Measured properties

| composition | superconducting temperature [K], lab-measured |
|---|---|
| MoN (hexagonal) | 13.2 |
| LaPd2Sb2 (P4/nmm, polycrystal, CaBe2Ge2 type, zero resistivity) | 1.2 |
| TiN (film, 100 nm thick on sapphire) | 4.39 |
| V3Si (Pm-3n, A15) | 16 |